Laboratory data

Ag (99.95 wt% min purity) by measurement -> Vickers hardness 25 kgf/mm²
InP by measurement -> Vickers hardness 406 kgf/mm²
Pt0.980Au0.020 (2 wt% solute, solution-treated and water-quenched) by measurement -> Vickers hardness 86 kgf/mm²
Ir (Fm-3m, fcc (A1), melted) by measurement -> Vickers hardness 370 kgf/mm²
Al2O3 (ceramic, α, 99.9% purity) by measurement -> Vickers hardness 1900 kgf/mm²
TiN (CVD coating material, average of literature values) by measurement -> Vickers hardness 2000 kgf/mm²
Ni (bulk) by measurement -> Vickers hardness 144 kgf/mm²
Al2O3 (ceramic, HV 30, guide value, 298 K) by measurement -> Vickers hardness 1700 kgf/mm²
Fe0.737Si0.166Al0.097 (Sendust ribbon) by measurement -> Vickers hardness 450 kgf/mm²
CuCoCrFeNi (polycrystal, fcc, as-printed by laser powder bed fusion, cracked and porous, 298 K) by measurement -> Vickers hardness 183 kgf/mm²
Yb by measurement -> Vickers hardness 17 kgf/mm²
CaF2 (fluorite) by measurement -> Vickers hardness 180 kgf/mm²